{"formula": "NiSO4(H2O)6 (green form, 298 K)", "source": "experimental", "standard entropy [cal/(mol K)]": 79.391}
{"formula": "Na2Pb5 (298 K)", "source": "experimental", "standard entropy [cal/(mol K)]": 98.5}
{"formula": "SiC (298 K)", "source": "experimental", "standard entropy [cal/(mol K)]": 3.97}
{"formula": "K (298 K)", "source": "experimental", "standard entropy [cal/(mol K)]": 15.46}